Measured properties

formula & method & Curie temperature [K] \\
\hline
Li0.98Fe1.02As (nominal composition, approximate value) & experiment & 160 \\
La0.7Ca0.3CoO3 (perovskite) & experiment & 170 \\
Fe1.4Mn1.6Si (Fm-3m, Heusler L2_1, approximate) & experiment & 117 \\
Fe (amorphous, film, approximate average ordering temperature, about 2.3 nm layer between Y) & experiment & 80 \\
PuFe2 (Fd-3m, C15 Laves (MgCu2 type)) & experiment & 600 \\
MnAs (on heating) & experiment & 318 \\
MnPdAs (P-62m, Fe2P type, canted ferromagnet) & experiment & 210 \\
Gd0.8Ho0.2Ni2 & experiment & 70 \\
Y(Co0.86Al0.14)2 & experiment & 15 \\
FeSi0.5Ge0.5 (polycrystal, approximate) & experiment & 50 \\
Dy0.33Ho0.33Er0.33Ni (Pnma, polycrystal, FeB type) & experiment & 40 \\
HoP (NaCl type, onset of spontaneous moment, complex magnetic structure) & experiment & 5.5 \\
Ni2Mn1.38In0.62 (polycrystal, austenite, austenite phase, transforms to martensite on cooling) & experiment & 321 \\
BiMnO3 (C2, ceramic, monoclinic perovskite) & experiment & 105 \\
Fe78B13Si9 (amorphous, melt-quenched metallic glass) & experiment & 688 \\
Nd0.5Ca0.25Sr0.25MnO3 (Pnma, approximate, below charge ordering) & experiment & 150 \\